Measured properties

As measured, Ca0.16Zr0.84O1.84 (for Ca) is found to have a diffusion prefactor D0 of 3.65 cm²/s.

Ti (β, bcc, low-temperature term of two-exponential fit, for Ti) was studied experimentally, and its diffusion prefactor D0 equals 0.00036 cm²/s.

Tm2O3 (chemical diffusion, oxidation of substoichiometric oxide in air, for O) was studied experimentally, and its diffusion prefactor D0 equals 0.0114 cm²/s.

Mg2SiO4 (Pnma, olivine, for Si) was studied experimentally, and its diffusion prefactor D0 equals 2.5e-08 cm²/s.